Measured properties

According to lab measurements, PbFe0.5Ta0.5O3 has a Néel temperature of 150 K.
In the laboratory, YbFeO3 (perovskite, Fe sublattice ordering, slightly canted) shows a Néel temperature of 632 K.
In the laboratory, CePdAl (zero field) shows a Néel temperature of 2.7 K.
According to lab measurements, YBa2Cu2.64Fe0.36O6.5 (powder) has a Néel temperature of 430 K.
According to lab measurements, FeTiO3 (ilmenite, peak of magnetization, ilmenite grains in lunar material) has a Néel temperature of 57 K.
In the laboratory, Fe2SiO4 (Pnma, fayalite) shows a Néel temperature of 66 K.
According to lab measurements, MnS (Fm-3m, α, halite) has a Néel temperature of 150 K.
According to lab measurements, Dy2Fe3Si5 (P4/mnc, Sc2Fe3Si5 type) has a Néel temperature of 4.3 K.
According to lab measurements, Fe2O3 (R-3c, hematite (α), weakly ferrimagnetic above 260 K) has a Néel temperature of 955 K.
In the laboratory, LiMn0.7Fe0.3PO4 shows a Néel temperature of 42 K.
In the laboratory, Ce3Pd20Si6 (Fm-3m, dipolar order on 4a Ce site; quadrupolar transition at 0.5 K) shows a Néel temperature of 0.31 K.
In the laboratory, CeB6 (dipolar AF phase, below quadrupolar order at 3.2 K) shows a Néel temperature of 2.3 K.
In the laboratory, SmOs4P12 (Im-3, filled skutterudite) shows a Néel temperature of 4.6 K.
According to lab measurements, TbOs2Si2 has a Néel temperature of 41 K.
In the laboratory, ErAl3 (Pm-3m, β) shows a Néel temperature of 5 K.
According to lab measurements, CaCrO3 has a Néel temperature of 90 K.